According to lab measurements, Pt (Fm-3m, fcc, annealed) has a Vickers hardness of 42 kgf/mm².

According to lab measurements, Nb (polycrystal, bcc, 99.9 wt%, recrystallized) has a Vickers hardness of 115 kgf/mm².

According to lab measurements, B4C (HV1, mean value) has a Vickers hardness of 3700 kgf/mm².

In the laboratory, TiN (film, HV0.05, 1.3-1.8 um PVD coating on cemented carbide) shows a Vickers hardness of 2240 kgf/mm².